{"formula": "ErB2C2", "source": "experimental", "magnetic order": "antiferromagnetic"}
{"formula": "La2CuO4 (order of Cu moments)", "source": "experimental", "magnetic order": "antiferromagnetic"}